Experimental results

KF (Fm-3m, B1) by measurement -> electronic permittivity 1.85
Fe2O3 (α, in the basal plane, 298 K) by measurement -> electronic permittivity 7
CdS (optical frequency) by measurement -> electronic permittivity 5.2
Hg0.91Mn0.09Te (192 K) by measurement -> electronic permittivity 13.1
Te (trigonal, along c) by measurement -> electronic permittivity 39
CuGaSe2 (along c) by measurement -> electronic permittivity 7.2
Pb0.93Ge0.07Te (4.7e+18 carriers per cm³, p-type, 300 K) by measurement -> electronic permittivity 39
InAs (low-frequency limit of interband (electronic) response) by measurement -> electronic permittivity 11.8
Si (at 3542 nm, at 0.35 eV, below the gap) by measurement -> electronic permittivity 11.83
ZnS (300 K) by measurement -> electronic permittivity 5.07
GaAs (300 K) by measurement -> electronic permittivity 10.82
NaI (from n squared) by measurement -> electronic permittivity 2.9
SiO2 (amorphous, extrapolated from visible refractive index) by measurement -> electronic permittivity 2.098
TlBr (cubic) by measurement -> electronic permittivity 5.34
CaO by measurement -> electronic permittivity 3.27
SiC (6H, in the basal plane, 300 K) by measurement -> electronic permittivity 6.52
CuI (optical dielectric constant) by measurement -> electronic permittivity 5.5
Se (trigonal, along c) by measurement -> electronic permittivity 12
GaN (film, along c) by measurement -> electronic permittivity 5.07
KBr (Fm-3m, rock salt) by measurement -> electronic permittivity 2.4
Pb0.83Sn0.17Te (1e+20 carriers per cm³, p-type, 300 K) by measurement -> electronic permittivity 35.7
SnSe (orthorhombic, along a) by measurement -> electronic permittivity 13
SbSI (along c, 295 K) by measurement -> electronic permittivity 10
Al2O3 by measurement -> electronic permittivity 3.13
HgS (synthetic crystal, in the basal plane, 80 K) by measurement -> electronic permittivity 5.38
InP (amorphous, film, as-deposited, optical data extrapolated to zero energy) by measurement -> electronic permittivity 13.7
PbTe (Fm-3m, cubic) by measurement -> electronic permittivity 33
Al0.24Ga0.76N (film, partially relaxed on GaN, in the basal plane) by measurement -> electronic permittivity 4.52
MoTe2 (P63/mmc, 2H, from reflectance at 1.6 um, at liquid-nitrogen temperature, along c) by measurement -> electronic permittivity 8.4
LiCl (low temperature) by measurement -> electronic permittivity 2.79
CdS (P63mc, wurtzite) by measurement -> electronic permittivity 5.31
Al2O3 (R-3c, α, along c) by measurement -> electronic permittivity 3.1